Laboratory data

## FeRh (Pm-3m, CsCl type, becomes ferromagnetic on heating above room temperature, 298 K)
Measured results
magnetic order: antiferromagnetic

## PbFe0.5Ta0.5O3 (powder)
Measured results
magnetic order: antiferromagnetic